[lab-measured] CaMg(CO3)2 (R-3, at 589 nm, dolomite, greatest principal value): refractive index = 1.679
[lab-measured] BaSO4 (at 589 nm, rhombic, least principal value): refractive index = 1.637